Values from experiment

ReOF4 | lab-measured | melting point 381 K
YbB12 (incongruent) | lab-measured | melting point 2470 K
U (bcc) | lab-measured | melting point 1410 K
U (γ (bcc)) | lab-measured | melting point 1410 K
LiF (cubic) | lab-measured | melting point 1120 K
Be2C | lab-measured | melting point 2370 K
NbC0.80 (Fm-3m, B1 (NaCl)) | lab-measured | melting point 3880 K
CdP2 (β, tetragonal) | lab-measured | melting point 1060 K
LiIO3 | lab-measured | melting point 693 K
Tb | lab-measured | melting point 1630 K
Ga2Se3 (α, congruent) | lab-measured | melting point 1280 K
Mo3Si | lab-measured | melting point 2320 K
CaMgSi2O6 (diopside, metastable congruent melting) | lab-measured | melting point 1670 K
(SiOBr2)4 | lab-measured | melting point 397 K
In (temperature on IPTS-68 scale) | lab-measured | melting point 430 K
Ni (commercial purity) | lab-measured | melting point 1710 K
N2 (solid) | lab-measured | melting point 63 K
SrCl2 (Fm-3m, fluorite, approximate value) | lab-measured | melting point 1150 K
TlAg9Te5 | lab-measured | melting point 772 K
SrO | lab-measured | melting point 2810 K
Sb2S3 (black) | lab-measured | melting point 823 K
TaC | lab-measured | melting point 4070 K
CaC2 | lab-measured | melting point 2570 K
BeCl2 (cristobalite) | lab-measured | melting point 678 K